According to lab measurements, MgAl2O4 (Fd-3m, spinel, 310.9 K) has a thermal conductivity of 11.8 W/(m K).
According to lab measurements, TiO2 (ceramic, dense, fine-grained, typical value, 1273 K) has a thermal conductivity of 3.3 W/(m K).
In the laboratory, NaAlSi2O6 (jadeite, natural, 298 K) shows a thermal conductivity of 4.6 W/(m K).
In the laboratory, W (approximate value, wire) shows a thermal conductivity of 170 W/(m K).
In the laboratory, Au (99.9% Au, 273 K) shows a thermal conductivity of 298 W/(m K).
According to lab measurements, SiC (ceramic, typical engineering ceramic) has a thermal conductivity of 100 W/(m K).
In the laboratory, B (473 K) shows a thermal conductivity of 18.3 W/(m K).
According to lab measurements, Cu (99.9% purity, 293 K) has a thermal conductivity of 393 W/(m K).
According to lab measurements, TiS2 (P-3m1, polycrystal, CdI2 type, lattice part, textured polycrystal, in the basal plane, 700 K) has a thermal conductivity of 2.36 W/(m K).
According to lab measurements, SiO2 (crystalline silica, polymorph not named, along c, 298 K) has a thermal conductivity of 10.7 W/(m K).
According to lab measurements, AlN (ceramic, hot-pressed, no sintering aid, 2% porosity) has a thermal conductivity of 150 W/(m K).
According to lab measurements, Sn (77 K) has a thermal conductivity of 89 W/(m K).
In the laboratory, Tl (373 K) shows a thermal conductivity of 44 W/(m K).
According to lab measurements, Pb0.97In0.03Te (film, n-type, polycrystalline film on polyimide, 300 K) has a thermal conductivity of 1.3 W/(m K).
According to lab measurements, B (150 K) has a thermal conductivity of 94 W/(m K).
In the laboratory, UO2 (1273 K) shows a thermal conductivity of 2.5 W/(m K).
In the laboratory, Rh (pure, 83 K) shows a thermal conductivity of 213 W/(m K).
According to lab measurements, MoN (ceramic, pressed and sintered, 298 K) has a thermal conductivity of 16 W/(m K).
According to lab measurements, Si3N4 (ceramic, structural ceramic) has a thermal conductivity of 14 W/(m K).
In the laboratory, RbBr (Fm-3m, rocksalt, 105 K) shows a thermal conductivity of 12.2 W/(m K).
According to lab measurements, Ni (333.15 K) has a thermal conductivity of 87.8 W/(m K).
According to lab measurements, W (bulk, 300 K) has a thermal conductivity of 174 W/(m K).
According to lab measurements, Zn (298 K) has a thermal conductivity of 115 W/(m K).
In the laboratory, Bi (in the basal plane, 300 K) shows a thermal conductivity of 9.2 W/(m K).